MnTiO3 (R-3, ilmenite) | measured | density 4.596 g/cm³
NbCoSb (F-43m, polycrystal, half-Heusler, from lattice constant, hot pressed at 900 C) | measured | density 8.844 g/cm³
ZnCr2O4 (cubic, 288 K) | measured | density 5.3 g/cm³
HgS (cinnabar, 298 K) | measured | density 8.187 g/cm³
Ca(OH)2 (portlandite, listed as specific gravity) | measured | density 2.23 g/cm³
In2O3 (R-3c, corundum type, calculated from cell) | measured | density 7.31 g/cm³
Ag0.9866Cd0.0134 (298 K) | measured | density 10.489 g/cm³
MgFe2O4 (Fd-3m, spinel (magnesioferrite)) | measured | density 4.5 g/cm³
Hg (solid, frozen solid) | measured | density 14.19 g/cm³
Ba0.95Sr0.05Ti0.9Zr0.1O3 (ceramic, cubic, X-ray density) | measured | density 5.98 g/cm³
Li2ZnSb (F-43m, CuHg2Ti type, Zn/Li disordered on two sites) | measured | density 4.93 g/cm³
Cr (film, 5.8 nm layer in multilayer) | measured | density 7.19 g/cm³
Mg(IO3)2(H2O)4 | measured | density 3.283 g/cm³
Pb23Sb25S60Cl (dadsonite) | measured | density 5.68 g/cm³
CdSnSBr2 (orthorhombic, calculated from X-ray cell) | measured | density 5.227 g/cm³
TaN (δ) | measured | density 15.6 g/cm³
Al (polycrystal, 99.992% Al, wrought) | measured | density 2.7 g/cm³
Ta2O5 (α, tetragonal) | measured | density 8.53 g/cm³
NbC (X-ray (theoretical) density) | measured | density 7.85 g/cm³
Sn (I41/amd, white, 288 K) | measured | density 7.29 g/cm³
CuPbTeO5(H2O) (andychristyite, triclinic, calculated from X-ray cell) | measured | density 6.34 g/cm³
KGaSnSe4 (γ, cubic) | measured | density 4.347 g/cm³
Yb2Si2O7 (C2/m, directly measured density) | measured | density 5.99 g/cm³
Co2(NH3)10(O2)(HSO4)3(SO4) (P212121, 293 K) | measured | density 2.06 g/cm³